Experimental results

Experiments find that InLiTe2 (I-42d, chalcopyrite, for Li-Te) has a bond length of 2.73 Å.
Experiments find that Mn2SiO4 (tephroite, mean over SiO4 tetrahedron, for Si-O) has a bond length of 1.639 Å.
Experiments find that CeCo4B (P6/mmm, CeCo4B type, for Ce-B) has a bond length of 2.89 Å.
Experiments find that BaPt(CN)4Br2(H2O)4.5 (P4/mnc, for Pt-C) has a bond length of 2.003 Å.
Experiments find that BaBiO3 (perovskite, mean, 12-coordinated Ba, for Ba-O) has a bond length of 3.07 Å.
Experiments find that TiSb2 (I4/mcm, CuAl2 type, for Sb-Sb) has a bond length of 2.85 Å.
Experiments find that SiO2 (tridymite, for Si-O) has a bond length of 1.61 Å.
Experiments find that CuAlO2 (delafossite, shortest Cu-Cu distance in the layer, not the Cu-O bond, for Cu-Cu) has a bond length of 2.86 Å.
Experiments find that FeSi2 (P4/mmm, α, for Si-Si) has a bond length of 2.371 Å.
Experiment gives CuS (hP12, shortest Cu-S distance, for Cu-S) a bond length of 2.18 Å.
Experiment gives Li2Si (C2/m, for Li-Li) a bond length of 2.92 Å.
Experiments find that CaS (Fm-3m, powder, NaCl type, for Ca-S) has a bond length of 2.847 Å.
Experiment gives Tl2Ba2CaCu2O8 (equatorial Cu-O, for Cu-O) a bond length of 1.928 Å.
Experiments find that Co2SiO4 (mean Si-O distance in the silicate tetrahedra, for Si-O) has a bond length of 1.641 Å.
Experiments find that Gd36Fe64 (amorphous, sputtered, for Gd-Gd) has a bond length of 3.47 Å.
Experiment gives BaFe12O19 (M-type hexaferrite, Fe 2a site to O4, for Fe-O) a bond length of 2 Å.